Laboratory data

formula & method & saturation magnetisation [T] \\
\hline
Er3Fe4.3Ga0.7O12 (film, garnet) & experiment & 0.013 \\
Fe2O3 (γ (maghemite)) & experiment & 0.44 \\
Co65.7Fe4.3Si17B13 (amorphous) & experiment & 0.53 \\
CoFe2O4 (spinel, 0 K) & experiment & 0.62 \\
BaFe12O19 (film, M-type hexaferrite, polycrystalline isotropic film, annealed 750 °C in oxygen, maximum field 16 kOe, 298 K) & experiment & 0.35 \\
NiFe2O4 (Fd-3m, ceramic, spinel, quenched from 1570 K, extrapolated to 0 K, 0 K) & experiment & 0.34 \\
Fe2O3 (γ, spinel) & experiment & 0.5 \\
Gd0.7Y2.3Fe3.8Ga1.2O12 (film, garnet, epitaxial on (111) GGG, nominal composition) & experiment & 0.003 \\
BiFeO3 (film, weak ferromagnetism, nanocrystalline film, from hysteresis loop, 300 K) & experiment & 0.015 \\
Fe2O3 (γ (maghemite), 298 K) & experiment & 0.54 \\
SrFe6Cr6O19 (polycrystal, M-type hexaferrite) & experiment & 0.025 \\
SrFe12O19 (M-type hexagonal ferrite, flame-fusion crystal, SrO:Fe2O3 1:6.3, 5% Fe2+, along c) & experiment & 0.47 \\